Values from experiment

## Ca9In(PO4)7 (trigonal, low-temperature modification, first-order transition)
Measured results
ferroelectric Curie temperature: 629 °C

## BiFeO3 (rhombohedral perovskite, approximate)
Measured results
ferroelectric Curie temperature: 837 °C